Experimental results

YBa2Cu3O7 (film, approximate, grown by liquid-phase epitaxy) | lab-measured | superconducting temperature 90 K
NbC0.89 (before implantation) | lab-measured | superconducting temperature 4 K
TiV | lab-measured | superconducting temperature 7.3 K
Gd1.4Ce0.6RuSr2Cu2O10 (oxygen deficient, O10-delta) | lab-measured | superconducting temperature 42 K
Bi2Sr2CaCu2O8 (Bi-2212, orthorhombic, approximate value) | lab-measured | superconducting temperature 85 K
Bi2Sr2Ca2Cu3O10 (2223, oxygen-deficient, O10-delta) | lab-measured | superconducting temperature 110 K
Ta11Mo29W5Re35Ru20 (tetragonal) | lab-measured | superconducting temperature 5.32 K
Ba2YCu3O6.70 (orthorhombic, rapidly cooled from N2 anneal) | lab-measured | superconducting temperature 60 K
ReC (Fm-3m, NaCl type) | lab-measured | superconducting temperature 3.4 K
EuRbFe4As4 (P4/mmm, 1144) | lab-measured | superconducting temperature 36 K
B4Ir4Tm (CeCo4B4 type (tP18)) | lab-measured | superconducting temperature 1.6 K
In (zero magnetic field) | lab-measured | superconducting temperature 3.407 K
AlSr2Ca3Cu4O11 (Al-1234, high-pressure synthesis, oxygen content nominal) | lab-measured | superconducting temperature 110 K
NdFeAsO0.7 (polycrystal, nominal oxygen content, fluorine-free, approximate value) | lab-measured | superconducting temperature 51 K
Ba0.86La0.14Fe2As2 (film, onset, epitaxial film, maximum of dome) | lab-measured | superconducting temperature 22.4 K
LiBi | lab-measured | superconducting temperature 2.47 K
La1.6Sr0.4Ca0.8Y0.2Cu2O6 (I4/mmm, ceramic, 326 structure, tetragonal, zero resistance, nominal composition, O2-HIP annealed) | lab-measured | superconducting temperature 27 K
RbCs2C60 (fcc) | lab-measured | superconducting temperature 33 K
Nb3Sn (A-15) | lab-measured | superconducting temperature 18 K
CeCoIn5 (P4/mmm, HoCoGa5 type) | lab-measured | superconducting temperature 2.3 K
Y0.7Th0.3C1.55 | lab-measured | superconducting temperature 17 K
Hg0.8Re0.2Ba2Ca2Cu3O8 (Hg-1223, 20% Re on Hg site) | lab-measured | superconducting temperature 130 K
SrTiO3 | lab-measured | superconducting temperature 0.3 K
NaAlSi (P4/nmm, anti-PbFCl type) | lab-measured | superconducting temperature 6.9 K